- (Bi0.92Mn0.08)2Se3 (film): magnetic order (measured) ferromagnetic
- Fe3O4: magnetic order (measured) ferrimagnetic
- FeBr2 (A-type): magnetic order (measured) antiferromagnetic
- Tb (90 K): magnetic order (measured) ferromagnetic
- ErFeO3 (canted, 130 K): magnetic order (measured) antiferromagnetic
- CeSi1.7: magnetic order (measured) ferromagnetic
- Nd0.45Sr0.55MnO3 (Pnma, layered structure, Mn spins, metallic): magnetic order (measured) antiferromagnetic
- Tb2O2S (hexagonal): magnetic order (measured) antiferromagnetic